Measured properties

composition, source, unit cell
Cu2CoSiS4 (tetragonal), lab-measured, c = 10.327 Å